Measured properties

composition & method & unit cell \\
\hline
Na2Si4O9 (ertixiite, cubic) & experiment & a = 5.975 Å \\
Be13U (Fm-3c, NaZn13 type) & experiment & a = 10.28 Å \\
SmMn2O5 & experiment & a = 7.433 Å, b = 8.587 Å, c = 5.696 Å \\
Ho6Mn23H23 & experiment & a = 12.852 Å \\